{"formula": "ZnS (P63mc, wurtzite, directional average, 300 K)", "source": "lab-measured", "static permittivity": 9.6}
{"formula": "Pb0.5Ca0.5Fe0.5Ta0.5O3 (ceramic, cubic perovskite, microwave frequency, 3.8% porosity, sintered at 1250 C)", "source": "lab-measured", "static permittivity": 84}
{"formula": "CaSnO3 (ceramic)", "source": "lab-measured", "static permittivity": 14}
{"formula": "Ca0.3Sm0.7Mg0.35Ti0.65O3 (ceramic, at 5.8 GHz)", "source": "lab-measured", "static permittivity": 27}